composition, source, magnetic order
"Er2Mn2O7 (P2/m, polycrystal, monoclinic)", experimental, antiferromagnetic
DyS, experimental, antiferromagnetic